Values from experiment

## V (bcc)
Measured results
bulk modulus: 160 GPa

## H2O (ice)
Measured results
bulk modulus: 9 GPa

## CaSO4(H2O)2 (gypsum, adiabatic, 298 K)
Measured results
bulk modulus: 42 GPa

## KVO3 (linear P-V fit)
Measured results
bulk modulus: 84.7 GPa

## RbI (Fm-3m, rock salt, isothermal, 298 K)
Measured results
bulk modulus: 10.53 GPa

## B (isothermal)
Measured results
bulk modulus: 178 GPa

## Kr (fcc, 0 K)
Measured results
bulk modulus: 3.4 GPa

## Tl
Measured results
bulk modulus: 36 GPa